Measured properties

composition	diffusion coefficient (measured) [cm²/s]
Fe (α, for N, 973 K)	4.4e-07
Fe (γ, dilute solid solution, for Mo, 1373 K)	4e-11